Experimental results

| formula | diffusion coefficient [cm²/s], experimental |
|---|---|
| Fe (Fe-0.6 wt% C alloy, no rare earth, mean of five profiles, for C, 1193 K) | 1.51e-07 |
| Fe (Im-3m, ferrite (α, bcc), derived from literature diffusion measurements, for C, 973 K) | 8.7e-07 |
| Cu0.7Zn0.3 (for Zn, 1098 K) | 4.83e-09 |
| Ag0.9229Sn0.0771 (polycrystal, for Ag, 1041 K) | 1.54e-09 |
| Ba2YCu3O6.409 (chemical diffusion, reduction step, averaged composition, for O, 873 K) | 2.19e-07 |
| GaN (Mg+N implanted, 1000 C pre-anneal then gyrotron, 500 nm below Matano plane, for Mg, 1693 K) | 1.4e-14 |
| Sn (I41/amd, β, for Ni, along c, 423 K) | 0.000117 |
| CdSe (for Se, 973 K) | 2.44e-11 |
| Co0.74Fe2.26O4 (spinel, self-diffusion, for Fe, 1403 K) | 2e-09 |
| Si (approximate, read from a plot, for P, 1423 K) | 1e-12 |
| Li0.138WO3 (amorphous, film, chemical diffusion coefficient, evaporated film, for Li) | 4.9e-12 |
| LiGa (self-diffusion, Li-poor side (below about 47.6 at.% Li), derived from chemical diffusion, for Li, 688 K) | 1.1e-06 |
| Ti0.9217Mo0.0783 (bcc, impurity diffusion, for Zr, 1373 K) | 2.55e-09 |
| CdTe (approximate, for Li, 573 K) | 1.5e-10 |
| Si (for Ga, 1573 K) | 2.2e-11 |
| Ni0.4Mg0.6O (Fm-3m, rock salt, chemical interdiffusion coefficient, NiO-MgO couple in air, at 40 at% Ni, for Ni, 1643 K) | 6.5e-11 |
| Pb (initial concentration 0.12 at% Ag, for Ag, 493 K) | 1.5e-08 |
| NiAl2O4 (spinel, average across growing product layer, derived from parabolic rate constant, thermal heating without irradiation, for Al, 1523 K) | 1.7e-13 |
| Cu0.992Sn0.008 (polycrystal, for Sn, 1089 K) | 9.6e-10 |
| Cr2O3 (lattice diffusion, oxygen activity 1e-5, first crystal of pair, for Cr, 1373 K) | 4.7e-18 |
| Si (effective, B-doped 8e19 cm-3, for Fe, 973 K) | 2.4e-07 |
| La0.6Sr0.4Co0.6Ni0.4O3 (perovskite, tracer, oxygen-nonstoichiometric O3-x, for O, 973 K) | 2e-09 |
| Ti0.9335Mo0.0332Zr0.0333 (Im-3m, bcc, ternary interdiffusion, main coefficient MoMo, Ti as solvent, for Mo, 1373 K) | 9.79e-10 |
| Fe (α, for Fe, 1173 K) | 1.8e-11 |
| K (approximate value, for Au, 298 K) | 7e-06 |
| Fe (γ, for B, 1373 K) | 9e-07 |
| Au (lattice diffusion, for Ag, 523 K) | 1.1e-18 |
| Fe (Armco iron, gas carburized, for C, 1373 K) | 4.5e-07 |
| Fe0.894O (wüstite, chemical diffusivity, not tracer, for Fe, 1273 K) | 3.2e-06 |
| Si (for Au, 1373 K) | 1e-06 |
| NiO (Ni1-xO at 0.85 of melting temperature, oxygen activity 1, for Ni, 1896 K) | 4e-09 |
| Cu0.98Zn0.02 (alpha brass, chemical interdiffusion, for Zn, 1023 K) | 2.5e-10 |